Measured properties

Na (293 K) by measurement -> resistivity 4.77 μΩ cm
TaC (cubic face-centered) by measurement -> resistivity 24 μΩ cm
Fe (Im-3m, bcc, commercially pure iron) by measurement -> resistivity 10 μΩ cm
Sn (electrical conductivity, 323 K) by measurement -> resistivity 13.5 μΩ cm
Fe0.717Al0.283 (16 wt% Al, quenched from 600 C) by measurement -> resistivity 153 μΩ cm
Ta (corrected for thermal expansion, 3000 K) by measurement -> resistivity 108.7 μΩ cm
Ta (bulk, 298 K) by measurement -> resistivity 13.1 μΩ cm
Ta (ideal part, residual resistivity excluded, 273 K) by measurement -> resistivity 12.4 μΩ cm
TiGe2 by measurement -> resistivity 20 μΩ cm
Mg (P63/mmc, hcp, 293 K) by measurement -> resistivity 4.39 μΩ cm
Li (293 K) by measurement -> resistivity 9.3 μΩ cm
Fe (Im-3m, α, bcc, electrical conductivity, 293 K) by measurement -> resistivity 9.71 μΩ cm
ScC (cubic) by measurement -> resistivity 274 μΩ cm
Al (polycrystal, 298 K) by measurement -> resistivity 2.77 μΩ cm
Fe (99.98% pure, 80.65 K) by measurement -> resistivity 0.844 μΩ cm
NbSi2 (film, typical value for thermally formed silicide) by measurement -> resistivity 50 μΩ cm
C (polycrystal, graphite, electrical conductivity) by measurement -> resistivity 800 μΩ cm
Pt0.6303Ni0.3697 (polycrystal, annealed) by measurement -> resistivity 33 μΩ cm
Nb (Im-3m, bcc, 273 K) by measurement -> resistivity 12.5 μΩ cm
Cu (298 K) by measurement -> resistivity 2 μΩ cm
ZrSi2 (film, typical polycrystalline film, 100-300 nm thick) by measurement -> resistivity 40 μΩ cm
Zn (printed as conductivity, 273 K) by measurement -> resistivity 5.49 μΩ cm
MoSi2 (film, co-sputtered alloy film, sintered at 1000 C, 300 K) by measurement -> resistivity 100 μΩ cm
Ag (373 K) by measurement -> resistivity 2.08 μΩ cm
K3C60 (minimum reached on K doping of C60) by measurement -> resistivity 2500 μΩ cm
Pu (Im-3m, epsilon, bcc, 773 K) by measurement -> resistivity 120 μΩ cm
Bi3Ru3O11 (crystalline bulk, 298 K) by measurement -> resistivity 1400 μΩ cm
Au (ideal, residual resistivity subtracted, 80 K) by measurement -> resistivity 0.46 μΩ cm
Ni (368 K) by measurement -> resistivity 11.1 μΩ cm
TaSi2 (bulk material, depends strongly on preparation) by measurement -> resistivity 38 μΩ cm
Cu0.882Ni0.118 (composition converted from weight percent) by measurement -> resistivity 14.96 μΩ cm
Ir by measurement -> resistivity 5.311 μΩ cm